{"formula": "LiB3O5 (Pna21, at 589.3 nm, middle principal value)", "source": "experimental", "refractive index": 1.6035}
{"formula": "CsGd(SO4)2(H2O)4 (P21/c, at 435 nm, least principal value)", "source": "experimental", "refractive index": 1.54}
{"formula": "Ca3(PO4)2 (at 589 nm, whitlockite)", "source": "experimental", "refractive index": 1.6}
{"formula": "Ba2NaNb5O15 (at 633 nm, orthorhombic tungsten bronze, n_z, least principal value)", "source": "experimental", "refractive index": 2.226}
{"formula": "SiO2 (amorphous, at 587.6 nm, fused rock crystal)", "source": "experimental", "refractive index": 1.4586}
{"formula": "MgF2 (at 1550 nm, along c)", "source": "experimental", "refractive index": 1.382}
{"formula": "TiO2 (at 380 nm, probably evaporated film)", "source": "experimental", "refractive index": 2.55}
{"formula": "Ca3SiO5 (at 589 nm, in the basal plane)", "source": "experimental", "refractive index": 1.724}
{"formula": "SiO2 (amorphous, film, sol-gel film)", "source": "experimental", "refractive index": 1.45}
{"formula": "K2SeO4 (at 486 nm, orthorhombic, least principal value)", "source": "experimental", "refractive index": 1.5417}
{"formula": "Na21Mg(SO4)10Cl3 (at 589 nm, d'ansite, synthetic)", "source": "experimental", "refractive index": 1.489}
{"formula": "BaTiO3 (average index)", "source": "experimental", "refractive index": 2.4}
{"formula": "K2Ca(VO3)4(H2O)7 (at 589 nm, orthorhombic, greatest principal value)", "source": "experimental", "refractive index": 1.8}
{"formula": "NaK3FeCl6 (R-3c, at 535 nm, rinneite, along c)", "source": "experimental", "refractive index": 1.5939}
{"formula": "Ge25Se75 (amorphous, at 3000 nm)", "source": "experimental", "refractive index": 2.37}
{"formula": "MnSO4(H2O) (at 589 nm, monoclinic, least principal value)", "source": "experimental", "refractive index": 1.562}